Values from experiment

## TiO2 (film, anatase, 2p1/2, Cu-doped sol-gel film on glass fibre, for Ti)
Measured results
core-level binding energy: 463.9 eV